Measured properties

| compound | diffusion coefficient [cm²/s], measured |
|---|---|
| Pd0.18Au0.22Ag0.6 (partial (direct) coefficient in ternary alloy, Au as dependent component, for Ag, 1048 K) | 5.22e-12 |
| Pd0.36Au0.42Ag0.22 (partial (direct) coefficient in ternary alloy, Pd as dependent component, for Ag, 898 K) | 1.63e-13 |
| Pb (polycrystal, for Bi, 563.6 K) | 2.66e-10 |
| NiAl2O4 (for Ni, 1273 K) | 1e-13 |
| Pd0.735Au0.265 (foil prehistory unknown, for H, 310 K) | 1.7e-07 |
| Gd2O3 (for O, 1073 K) | 7e-10 |
| AgCl (impurity diffusion from NaCl, for Na, 511 K) | 4.1e-11 |
| Ti0.921Mo0.079 (bcc, impurity diffusion, for Zr, 1473 K) | 7.24e-09 |